[lab-measured] GaAs ((110) face, n-type, atomically clean surface, with Sn, 300 K): Schottky barrier for electrons = 0.79 eV
[lab-measured] Si ((100) face, n-type Si, polycrystalline silicide, with NbSi2): Schottky barrier for electrons = 0.59 eV
[lab-measured] SiC (n-type, diodes of 5 um radius, with Au): Schottky barrier for electrons = 1.39 eV
[lab-measured] Al0.48In0.52As (film, approximate value, undoped film, epitaxial Al, with Al): Schottky barrier for electrons = 0.8 eV